{"formula": "BaCO3 (4d5/2, C1s at 285.0 eV, for Ba)", "source": "experimental", "core-level binding energy [eV]": 89.1}
{"formula": "Dy (4d, doublet not resolved, for Dy)", "source": "experimental", "core-level binding energy [eV]": 154}
{"formula": "U (4d5/2, relative to Fermi level, for U)", "source": "experimental", "core-level binding energy [eV]": 738}
{"formula": "Ce (polycrystal, 3d5/2, for Ce)", "source": "experimental", "core-level binding energy [eV]": 883.2}
{"formula": "DyFeO3 (powder, orthorhombic perovskite, 2p3/2, for Fe)", "source": "experimental", "core-level binding energy [eV]": 709.9}
{"formula": "K2SnF6 (3d5/2, for Sn)", "source": "experimental", "core-level binding energy [eV]": 488.8}
{"formula": "Tb (4s, for Tb)", "source": "experimental", "core-level binding energy [eV]": 396}
{"formula": "Cu2O (2p3/2, literature average, for Cu)", "source": "experimental", "core-level binding energy [eV]": 932.4}
{"formula": "K3Mn(NO)(CN)5 (N 1s, nitrosyl nitrogen, for N)", "source": "experimental", "core-level binding energy [eV]": 399.7}
{"formula": "Cd (4p, for Cd)", "source": "experimental", "core-level binding energy [eV]": 64}
{"formula": "Sb2O5 (Sb 3d3/2, surface oxide on Ge-Sb-Te-based film, for Sb)", "source": "experimental", "core-level binding energy [eV]": 539.8}
{"formula": "Ge (2p3/2, for Ge)", "source": "experimental", "core-level binding energy [eV]": 1217}
{"formula": "ZrO2 (film, 3d5/2, native surface oxide on Zr, for Zr, 298 K)", "source": "experimental", "core-level binding energy [eV]": 183.5}
{"formula": "ZnO (film, O 1s, C 1s reference at 284.6 eV, Zn-rich sputtered film, for O)", "source": "experimental", "core-level binding energy [eV]": 529.9}
{"formula": "Sr (3p1/2, for Sr)", "source": "experimental", "core-level binding energy [eV]": 280.3}
{"formula": "WO3 (powder, W 4f, for W, 298 K)", "source": "experimental", "core-level binding energy [eV]": 35.6}
{"formula": "CuO (1s, approximate, C 1s = 284.6 eV reference, for O)", "source": "experimental", "core-level binding energy [eV]": 529.7}
{"formula": "CuFeS2 (chalcopyrite, Fe 2p, unleached mineral surface, C 1s at 284.6 eV, for Fe)", "source": "experimental", "core-level binding energy [eV]": 709.8}
{"formula": "Pd0.7Ag0.3 (3p1/2, for Ag)", "source": "experimental", "core-level binding energy [eV]": 602.9}
{"formula": "Na (2s, for Na)", "source": "experimental", "core-level binding energy [eV]": 63.51}
{"formula": "SiC (F-43m, film, 3C, 2p, for Si)", "source": "experimental", "core-level binding energy [eV]": 100.2}
{"formula": "Zr (3d5/2, for Zr)", "source": "experimental", "core-level binding energy [eV]": 180}
{"formula": "Ni (Ni 2p3/2, referenced to C 1s 285.0 eV, for Ni)", "source": "experimental", "core-level binding energy [eV]": 853}
{"formula": "BaF2 (F 1s, for F)", "source": "experimental", "core-level binding energy [eV]": 684.5}
{"formula": "Gd (3d5/2, for Gd)", "source": "experimental", "core-level binding energy [eV]": 1186}
{"formula": "WO3 (film, 1s, lattice oxygen, approximate, for O)", "source": "experimental", "core-level binding energy [eV]": 529.3}
{"formula": "LiNi0.4Mn0.4Co0.2O2 (R-3m, powder, alpha-NaFeO2 type, 2p1/2, referenced to C 1s at 284.8 eV, for Ni)", "source": "experimental", "core-level binding energy [eV]": 872.6}
{"formula": "Al2O3 (amorphous, film, 1s, deconvoluted, mixed oxide scale on Ti-Al-N film oxidized at 850 C, for O)", "source": "experimental", "core-level binding energy [eV]": 532.4}
{"formula": "Ga (3d5/2, for Ga)", "source": "experimental", "core-level binding energy [eV]": 18.3}
{"formula": "CrO2 (powder, 2p3/2, C 1s at 284.9 eV, chromate-contaminated commercial pigment, for Cr)", "source": "experimental", "core-level binding energy [eV]": 575.6}
{"formula": "Ca (2s, for Ca)", "source": "experimental", "core-level binding energy [eV]": 438.8}
{"formula": "Al (film, Al 2p, metallic traces in sputtered AlN film, for Al)", "source": "experimental", "core-level binding energy [eV]": 72.4}